Laboratory data

compound & method & heat of adsorption [kJ/mol] \\
\hline
TiO2 ((110) face, dissociative adsorption, for O2) & experiment & 162 \\
Pt (for H2) & experiment & 113 \\